{"formula": "Cr (293 K)", "source": "measured", "transverse speed of sound [m/s]": 4005}
{"formula": "(PbS)1.18(TiS2)2 (polycrystal, textured, faster mode, governed by intralayer bonding, in the basal plane)", "source": "measured", "transverse speed of sound [m/s]": 1837}